Laboratory data

formula	unit cell (lab-measured)
As (R-3m, A7, 298 K)	a = 3.77 Å, c = 10.57 Å
Mn0.985CoGe1.015 (P63/mmc, powder, Ni2In type, 298 K)	a = 4.084 Å, c = 5.322 Å
MnTa2O6 (columbite)	a = 14.436 Å
LiC12 (P6/mmm, second-stage graphite intercalate)	c = 7.065 Å
Li5GeP3 (cubic)	a = 5.89 Å
TiAs (B_i)	a = 3.64 Å, c = 12.05 Å
Ca3Co3.79In0.21O9 (ceramic, misfit-layered, b2 of two misfit sublattices, nominal composition)	b = 2.817 Å
Ni(Cr0.60Fe0.40)2O4 (Fd-3m, polycrystal, cubic spinel, 298 K)	a = 8.301 Å
Pt(NH3)4PtI2(NH3)4(HSO4)4(H2O)2	a = 18.609 Å, b = 7.563 Å, c = 11.862 Å
LuFeCuO4 (R-3m, (1,1)-type)	c = 23.99 Å
Sr3GaSb3 (monoclinic)	a = 11.762 Å, b = 14.509 Å, c = 11.749 Å
CoOOH (R-3m, trigonal)	a = 2.85 Å, c = 13.15 Å